Experimental results

Researchers measured InP (F-43m, at 1000 nm, zinc-blende) and found that its refractive index is 3.33.
Researchers measured K2S2O6 (trigonal 32, in the basal plane) and found that its refractive index is 1.456.
When Na2H2P2O6(H2O)6 (at 589 nm, least principal value) is measured, the refractive index is 1.468.
Researchers measured KF (mean index) and found that its refractive index is 1.36.
When ZnS (approximate, infrared) is measured, the refractive index is 2.3.
When K2Ca4Al8(PO4)8(OH)10(H2O)9 (at 589 nm, englishite, greatest principal value) is measured, the refractive index is 1.572.
When NaClO3 (at 694.3 nm) is measured, the refractive index is 1.512.
When NiO (in the visible, 298 K) is measured, the refractive index is 2.38.
When NaCl (at 589 nm, 293 K) is measured, the refractive index is 1.5443.
When Si3N4 (amorphous, film, at 632.8 nm) is measured, the refractive index is 1.98.
When FeSO4(H2O)7 (at 589 nm, melanterite, single mean value for anisotropic crystal) is measured, the refractive index is 1.48.
Researchers measured Ba0.7Sr0.3TiO3 (film, at 400 nm, on MgO-buffered Si) and found that its refractive index is 2.3129.
When CaSO4(H2O)0.5 (at 589 nm, hemihydrate, greatest principal value) is measured, the refractive index is 1.583.
When LaSc3(BO3)4 (at 1000 nm, along z) is measured, the refractive index is 1.828.
When Na2HPO4(H2O)12 (at 671 nm, middle principal value) is measured, the refractive index is 1.433.
Researchers measured Ba2NaNb5O15 (least principal value) and found that its refractive index is 2.221.
When Na2Sr3Zr(CO3)6(H2O)3 (P1, at 589 nm, weloganite, least principal value) is measured, the refractive index is 1.558.
When Se (at 3390 nm, along c) is measured, the refractive index is 3.46.
When GaSb (at 2200 nm) is measured, the refractive index is 3.8.
When NH4B5O7(OH)2(H2O) (P21/c, at 589 nm, larderellite, middle principal value) is measured, the refractive index is 1.509.
When LiAlSi4O10 (at 589 nm, petalite, monoclinic, greatest principal value) is measured, the refractive index is 1.516.
When ZnSe (polycrystal, CVD, infrared) is measured, the refractive index is 2.42.
Researchers measured NaCl (at 1000 nm) and found that its refractive index is 1.54.
Researchers measured Fe5(PO4)4(OH)2(H2O)2 (at 589 nm, giniite) and found that its refractive index is 1.803.